Measured properties

formula, source, cohesive energy [kJ/mol]
"Fe (enthalpy of atomisation at 298 K, 298 K)", measured, 417.1
"Cu (atomisation enthalpy at 298 K, from standard state, 298 K)", measured, 337.6
"Ir (enthalpy of atomization at 298 K, from standard state, 298 K)", measured, 669
Pb (enthalpy of formation of monatomic gas), measured, 195
"Pt (atomisation enthalpy at 298.15 K, 298.15 K)", measured, 565
Cs (atomisation enthalpy), measured, 80
"P (P4 molecular solid, heat of atomization)", measured, 315
"Ne (solid, approximate, sum of latent heats of melting and vaporisation)", measured, 2.1
"Os (P63/mmc, hcp)", measured, 782.93
Sc (0 K), measured, 376
"V (enthalpy of formation of monatomic gas at 298 K, 298 K)", measured, 514.6
"V (atomisation enthalpy at 298 K, 298 K)", measured, 514.2
"Mg (sublimation enthalpy at 298 K, 298 K)", measured, 150
"Dy (P63/mmc, hcp, enthalpy of sublimation)", measured, 290.4
W (sublimation enthalpy), measured, 851
Nb (standard enthalpy of atomisation), measured, 724
"Eu (enthalpy of atomization at 298.15 K, 298.15 K)", measured, 175.3
Re (0 K), measured, 774
"Dy (enthalpy of atomization at 298 K, 298 K)", measured, 290.4
Na (atomization enthalpy), measured, 110
"CaCO3 (enthalpy of atomisation at 298.15 K, 298 K)", measured, 2849.3
C (standard enthalpy of atomization from standard state), measured, 715
"Mn (standard enthalpy of atomization, 298 K)", measured, 283
"Na (standard enthalpy of atomisation, not 0 K energy)", measured, 107.8